When BiOCl (powder, 1s, for O) is measured, the core-level binding energy is 530.1 eV. When Hf2Fe (4d5/2, relative to Fermi level, for Hf) is measured, the core-level binding energy is 210.9 eV. Researchers measured ZnMn(NO)(CN)5(H2O) (N 1s, CN group, for N) and found that its core-level binding energy is 398.3 eV. Researchers measured Pd0.402Ag0.598 (3d3/2, for Pd) and found that its core-level binding energy is 340.1 eV.